Reported measurements

Measurements on Ir3Si5 (monoclinic, 300 K) yield a band gap of 1.2 eV.